## C (amorphous, glassy carbon, commercial glassy carbon, 1000 g load, cracking likely)
Experimental results
Knoop hardness: 231 kgf/mm²

## Al2O3 (R-3c, ceramic, corundum, 1493 K)
Experimental results
Knoop hardness: 230 kgf/mm²

## Bi2Te3
Experimental results
Knoop hardness: 155 kgf/mm²

## MgO (cubic, 100 g load)
Experimental results
Knoop hardness: 800 kgf/mm²